Reported measurements

| formula | Vickers hardness [kgf/mm²], measured |
|---|---|
| Al2O3 (ceramic, α, 2 kgf load, sintered, residual glass phase) | 1950 |
| Al0.3CoCrFeNi (polycrystal, induction-melted) | 141 |
| W2C (hcp, microhardness, 50 g load) | 3000 |
| SiC (ceramic) | 3500 |
| Pd (Fm-3m, fcc, 99.99% pure, vacuum annealed 3 h at 1570 K, 293 K) | 47 |
| Bi2Te3 (R-3m, tellurobismuthite, 25 g load) | 51 |
| TaSi2 (hexagonal, HV 0.1) | 1560 |
| Mo0.25V0.25Ti1.5Zr0.5Nb0.75 | 354.8 |
| HfC (Fm-3m, fcc B1) | 2900 |
| Yb (10 kg load) | 21 |
| MoSi2 (I4/mmm, tetragonal, 100 g load) | 1290 |
| Si3N4 (hexagonal) | 1410 |
| W2C (50 g load) | 3000 |
| SiB6 | 2254 |
| Bi2Te3 (tellurbismuth, natural mineral, mean) | 21 |
| Mg (polycrystal, microhardness, hot extruded, 99% purity, 298 K) | 43 |